Values from experiment

- Zr (293 K): heat capacity (lab-measured) 25 J/(mol K)
- Be (polycrystal, grade S-200-FH): heat capacity (lab-measured) 16 J/(mol K)
- Ni3S4 (298 K): heat capacity (lab-measured) 165 J/(mol K)
- Bi3TaO7 (298.15 K): heat capacity (lab-measured) 235 J/(mol K)